Values from experiment

According to lab measurements, CuInSe2 (I-42d, chalcopyrite, assuming isotropic parabolic bands, light holes) has a hole mass of 0.092 m_e.
According to lab measurements, GaSb (zincblende, heavy holes) has a hole mass of 0.28 m_e.
According to lab measurements, Si (4 K) has a hole mass of 0.59 m_e.
According to lab measurements, AlSb (F-43m, zinc blende) has a hole mass of 0.5 m_e.